Experiments find that GaAs (approximate value, with Al0.3Ga0.7As, Al0.3Ga0.7As's edge is higher) has a size of the conduction band offset of 0.25 eV. Experiments find that In0.53Ga0.47As (n-N heterojunction, with InP, InP's edge is higher) has a size of the conduction band offset of 0.24 eV. Experiments find that ZnO (film, on 4H-SiC, type-II, with SiC) has a size of the conduction band offset of 1.5 eV. Experiments find that Al2O3 ((0001) face, on GaN (0001), with GaN, Al2O3's edge is higher) has a size of the conduction band offset of 2.2 eV. Experiment gives InN (InN film on beta-Ga2O3, derived from valence offset with InN gap taken as 0.7 eV, with Ga2O3, Ga2O3's edge is higher) a size of the conduction band offset of 3.35 eV. Experiment gives Cu2ZnSnS4 (cliff type, surface Ar+ sputter cleaned, with CdS, Cu2ZnSnS4's edge is higher) a size of the conduction band offset of 0.33 eV. Experiments find that Al2O3 (film, ALD Al2O3, type I, with (Al0.14Ga0.86)2O3, Al2O3's edge is higher) has a size of the conduction band offset of 1.67 eV. Experiment gives In0.52(Al0.9Ga0.1)0.48As (film, with In0.53Ga0.47As, In0.52(Al0.9Ga0.1)0.48As's edge is higher, 77 K) a size of the conduction band offset of 0.443 eV. Experiments find that Y2O3 (film, with Si) has a size of the conduction band offset of 3.3 eV. Experiments find that Y2O3 (film, with Si, Y2O3's edge is higher) has a size of the conduction band offset of 3.3 eV. Experiments find that Ta2O5 (film, with SiON interlayer from nitrided Si surface, with Si) has a size of the conduction band offset of 1.3 eV. Experiments find that SiO2 (amorphous, approximate value, with Si, SiO2's edge is higher) has a size of the conduction band offset of 3.1 eV. Experiments find that Gd2O3 (film, derived from the valence band offset, with Si) has a size of the conduction band offset of 2.1 eV. Experiments find that Si (amorphous, film, hydrogenated amorphous Si (a-Si:H) on crystalline Si; a-Si:H edge higher, with Si) has a size of the conduction band offset of 0.15 eV. Experiment gives AlSb (superlattice, with GaSb, AlSb's edge is higher) a size of the conduction band offset of 0.5 eV. Experiment gives ZnO (film, band edges aligned via CdS valence band, with Zn0.85Mg0.15O, Zn0.85Mg0.15O's edge is higher) a size of the conduction band offset of 0.3 eV. Experiments find that Si (between n-type hydrogenated amorphous Si (a-Si:H) and p-type crystalline Si; approximate, with Si) has a size of the conduction band offset of 0.15 eV. Experiment gives Cu2ZnSnS4 (spike type, approximate, with CdS, CdS's edge is higher) a size of the conduction band offset of 0.1 eV. Experiment gives In0.53Ga0.47As (low temperature, near 0 K, with InP, InP's edge is higher) a size of the conduction band offset of 0.252 eV. Experiments find that GaAs (film, disordered GaInP2, with GaInP2, GaInP2's edge is higher, 77 K) has a size of the conduction band offset of 0.1 eV. Experiment gives Yb2O3 (film, with Si, Yb2O3's edge is higher) a size of the conduction band offset of 2.1 eV. Experiments find that In0.53Ga0.47As (with Al0.52In0.48As, Al0.52In0.48As's edge is higher, 298 K) has a size of the conduction band offset of 0.44 eV. Experiments find that AlN ((0001) face, InN on AlN(0001), with InN) has a size of the conduction band offset of 4 eV. Experiment gives GaAs (with Ga0.51In0.49P, Ga0.51In0.49P's edge is higher) a size of the conduction band offset of 0.231 eV. Experiments find that In0.52Al0.48As (lattice-matched, type II, with InP, In0.52Al0.48As's edge is higher) has a size of the conduction band offset of 0.253 eV. Experiments find that GaSe (amorphous Ge on cleaved GaSe, with Ge, GaSe's edge is higher) has a size of the conduction band offset of 0.55 eV. Experiments find that In0.5Al0.5P (with GaAs, In0.5Al0.5P's edge is higher) has a size of the conduction band offset of 0.31 eV. Experiment gives ZrO2 (from valence band offset and gap, with Si, ZrO2's edge is higher) a size of the conduction band offset of 1.4 eV. Experiment gives Al2O3 (film, ALD Al2O3, with Al0.25Ga0.75N) a size of the conduction band offset of 1.8 eV. Experiment gives HfO2 (with ZnO, HfO2's edge is higher) a size of the conduction band offset of 2.29 eV. Experiments find that Sm2O3 (film, with Si, Sm2O3's edge is higher) has a size of the conduction band offset of 1.6 eV. Experiment gives Al2O3 (film, ALD Al2O3 on PLD film, type I, with (Al0.35Ga0.65)2O3, Al2O3's edge is higher) a size of the conduction band offset of 1.27 eV.